Laboratory data

As measured, Zr4Os2N (Fd-3m, eta (filled Ti2Ni type)) is found to have a unit cell of a = 12.37 Å.

As measured, InSn4 (hexagonal) is found to have a unit cell of a = 3.21 Å, c = 2.99 Å.

As measured, YBaLaCu3O7.56 (tetragonal 1-2-3) is found to have a unit cell of a = 3.859 Å, c = 11.555 Å.

As measured, UPt3 (P-3m1, hexagonal) is found to have a unit cell of a = 5.712 Å, c = 4.864 Å.

As measured, MgMnF6 (powder, hexagonal) is found to have a unit cell of a = 5.01 Å, c = 13.17 Å.

Cd19Pr3 (Im-3, 1/1 approximant, Tsai-type) was studied experimentally, and its unit cell equals a = 15.955 Å.

BN (P63mc, powder, wurtzite) was studied experimentally, and its unit cell equals a = 2.54 Å.

Ti0.85W0.15 (Im-3m, bcc) was studied experimentally, and its unit cell equals a = 3.24 Å.

As measured, Fe0.841Cr0.159 (powder, bcc, nanocrystalline, ball-milled 24 h, composition converted from wt%) is found to have a unit cell of a = 2.874 Å.

NH4HSO4 (triclinic, below -119 C) was studied experimentally, and its unit cell equals a = 14.24 Å, b = 4.56 Å, c = 15.15 Å.

MnTe2 (Pa-3, C2) was studied experimentally, and its unit cell equals a = 6.953 Å.

UPb (body-centered tetragonal, 48-atom cell) was studied experimentally, and its unit cell equals a = 11.04 Å, c = 10.6 Å.

As measured, CeS (Fm-3m, NaCl type) is found to have a unit cell of a = 5.77 Å.

Cu2GeS3 (ZnS type) was studied experimentally, and its unit cell equals a = 5.3 Å.

As measured, InGaO3 (orthorhombic, metastable phase) is found to have a unit cell of a = 5.176 Å, b = 5.365 Å, c = 7.548 Å.

As measured, DyTi2Ga4 (I4/mmm, YbMo2Al4 type) is found to have a unit cell of a = 6.717 Å, c = 5.482 Å.

Fe2O3 (γ, 293 K) was studied experimentally, and its unit cell equals a = 8.34 Å.

As measured, YOCl (P4/nmm, tetragonal, PbFCl type) is found to have a unit cell of a = 3.908 Å, c = 6.605 Å.

FeO(OH) (goethite (α-FeOOH), 298 K) was studied experimentally, and its unit cell equals a = 4.602 Å, b = 9.992 Å, c = 3.021 Å.

As measured, MnCu2Al (Fm-3m, β', D0_3) is found to have a unit cell of a = 5.968 Å.

LaRe4Al8 (I4/mmm, CeMn4Al8 type) was studied experimentally, and its unit cell equals a = 9.08 Å, c = 5.19 Å.

CoAs2O6 (P-31m, PbSb2O6 type) was studied experimentally, and its unit cell equals a = 4.78 Å, c = 4.5 Å.

As measured, Sn0.95Mn0.05O2 (P42/mnm, film, rutile, sol-gel film on FTO glass, annealed at 500 C) is found to have a unit cell of a = 4.758 Å.

As measured, LiH (fcc, 298 K) is found to have a unit cell of a = 4.093 Å.

NiFe2O3F (Fd-3m, spinel) was studied experimentally, and its unit cell equals a = 8.36 Å.

As measured, NiAs2 (marcasite, 298 K) is found to have a unit cell of c = 3.545 Å.

As measured, YbP5O14 (monoclinic II) is found to have a unit cell of a = 12.83 Å, b = 12.676 Å, c = 12.337 Å.

As measured, SiC (hexagonal polytype, listed as wurtzite, 300 K) is found to have a unit cell of a = 3.086 Å, c = 15.117 Å.

As measured, Al2CuMg (S (orthorhombic)) is found to have a unit cell of b = 9.23 Å, c = 7.14 Å.

As measured, UNi5 (F-43m, AuBe5 type) is found to have a unit cell of a = 6.783 Å.

As measured, Ca4PtO6 (hexagonal) is found to have a unit cell of a = 9.26 Å, c = 11.26 Å.

Mn4N (Pm-3m, ε, cubic perovskite type) was studied experimentally, and its unit cell equals a = 3.865 Å.